Table 5. Forbidden gap of some solids
Material	Eg (eV)
SiSn2S4	2.0
triniobium tin	0